Measured properties

As measured, Pu (α) is found to have a unit cell of a = 6.19 Å. As measured, S (orthorhombic, 293 K) is found to have a unit cell of a = 10.51 Å, b = 12.94 Å, c = 24.6 Å. As measured, Cd10(VO4)6Cl2 (apatite) is found to have a unit cell of c = 6.52 Å. As measured, Ca2Y8Si6O26 (apatite) is found to have a unit cell of a = 9.34 Å, c = 6.77 Å. Ca2FeAlO5 (brownmillerite) was studied experimentally, and its unit cell equals b = 14.42 Å. NaNH2BH3 (powder, 298 K) was studied experimentally, and its unit cell equals a = 7.469 Å, b = 14.655 Å, c = 5.653 Å. As measured, Au2Bi (maldonite) is found to have a unit cell of a = 7.958 Å. CoGeMn0.98 (orthorhombic TiNiSi type, 296 K) was studied experimentally, and its unit cell equals a = 5.947 Å, b = 3.826 Å, c = 7.051 Å. As measured, DySF (P4/nmm, PbFCl type) is found to have a unit cell of a = 3.77 Å. As measured, Mg3Si2O5(OH)4 (antigorite, natural serpentinite sample, orthorhombic six-layer cell) is found to have a unit cell of c = 42.726 Å. LiEuH3 (perovskite type) was studied experimentally, and its unit cell equals a = 3.796 Å. BaSm2Se4 (CaFe2O4 type) was studied experimentally, and its unit cell equals a = 12.75 Å, c = 4.26 Å. As measured, NaCa2ZrSi2O7OF (hiortdahlite) is found to have a unit cell of a = 10.91 Å, b = 10.29 Å, c = 7.32 Å. As measured, (NH4)2Pb(SO4)2 (rhombohedral) is found to have a unit cell of a = 5.581 Å. As measured, LiCd3 (P63/mmc, A3) is found to have a unit cell of a = 3.083 Å, c = 4.889 Å. ReO(OTeF5)5 was studied experimentally, and its unit cell equals a = 9.017 Å, b = 18.326 Å, c = 14.003 Å. K2.15Pb1.70Sb8.15Se15 (monoclinic, 298 K) was studied experimentally, and its unit cell equals a = 17.164 Å, b = 4.149 Å, c = 21.684 Å. As measured, SbTaO4 (Pn2_1a setting) is found to have a unit cell of a = 5.537 Å, b = 11.82 Å, c = 4.915 Å. As measured, NaY(SO4)2(H2O) (powder, hexagonal) is found to have a unit cell of a = 6.84 Å. Cu3VSe4 (sulvanite type) was studied experimentally, and its unit cell equals a = 5.569 Å. As measured, Eu3Te4 (tetragonal) is found to have a unit cell of a = 12.5 Å, c = 6.4 Å. InSbSe3 (α, orthorhombic) was studied experimentally, and its unit cell equals b = 13.9 Å. ZrC0.976 (ceramic, sample also contains free carbon) was studied experimentally, and its unit cell equals a = 4.699 Å. (NH4)2PdBr6 (Fm-3m, K2PtCl6 type, cubic) was studied experimentally, and its unit cell equals a = 10.33 Å. Cr2WO6 (tetragonal) was studied experimentally, and its unit cell equals a = 4.58 Å, c = 8.867 Å. WTe2 (orthorhombic) was studied experimentally, and its unit cell equals a = 14.03 Å, b = 3.49 Å, c = 6.27 Å. As measured, Ti0.55Os0.45 (Pm-3m, CsCl) is found to have a unit cell of a = 3.09 Å. As measured, Ba8Ca2Mn6ClO22 (P-6m2, 8H) is found to have a unit cell of a = 5.721 Å, c = 19.41 Å. As measured, VP (P63/mmc, NiAs type) is found to have a unit cell of a = 3.18 Å, c = 6.22 Å. Zn2Mn14O28(H2O)8 was studied experimentally, and its unit cell equals a = 8.41 Å, c = 9.8 Å. CdPSe3 (R3, FePSe3 type) was studied experimentally, and its unit cell equals a = 6.49 Å, c = 19.97 Å. TmMnO3 (orthorhombic, prepared at high pressure) was studied experimentally, and its unit cell equals a = 5.23 Å, b = 5.81 Å, c = 7.32 Å.